Experimental results

composition & method & defect level below the conduction band [eV] \\
\hline
Si (NPN transistor, after 20 MeV Br ion irradiation, for vacancy-oxygen pair (VO)) & experiment & 0.176 \\
InP (donor, isolated substitutional, for Ti) & experiment & 0.63 \\